Reported measurements

- La: melting point (experimental) 1203 K
- Ne (solid, at 760 Torr): melting point (experimental) 24.6 K
- Li2CO3: melting point (experimental) 1000 K
- Tl (Solid II): melting point (experimental) 577 K
- TiN (Fm-3m, NaCl structure): melting point (experimental) 3200 K
- Na2.82AlF5.82: melting point (experimental) 1285 K
- Si3H8: melting point (experimental) 155.7 K
- YB2 (P6/mmm, AlB2 type): melting point (experimental) 2220 K
- AgAlTe2 (I-42d, chalcopyrite): melting point (experimental) 1000 K
- CrCl3 (BiI3 type): melting point (experimental) 1425 K
- Sc (β): melting point (experimental) 1812 K
- O3 (solid): melting point (experimental) 80.45 K
- Li2B4O7: melting point (experimental) 1188 K
- Fe2Hf (P63/mmc, MgNi2 type, congruent): melting point (experimental) 2083 K
- O2 (γ, triple point, 152 Pa): melting point (experimental) 54.361 K
- Ba2Cu(PO3)6 (P21/c, congruent): melting point (experimental) 1100 K
- TlTe (I4/mcm, tetragonal): melting point (experimental) 603 K
- Mg: melting point (experimental) 926 K
- CdK6(P2O7)2: melting point (experimental) 979 K
- H2 (solid, triple point, normal hydrogen): melting point (experimental) 13.92 K
- CoCl2 (in HCl atmosphere): melting point (experimental) 997 K
- Pb (99.73% Pb): melting point (experimental) 600 K
- Mn5Si3: melting point (experimental) 1573 K
- W (bcc): melting point (experimental) 3655 K